Measured properties

According to lab measurements, Si (film) has a refractive index of 3.85. According to lab measurements, Mo (at 561 nm, bulk sample) has a refractive index of 3.43.